Task: give the experimental result for SiC (ceramic, hot-pressed, 298 K).
Answer: thermal conductivity 0.81 W/(cm K)

Task: give the experimental result for Pt (from measured thermal diffusivity and literature heat capacity, 298 K).
Answer: thermal conductivity 0.71 W/(cm K)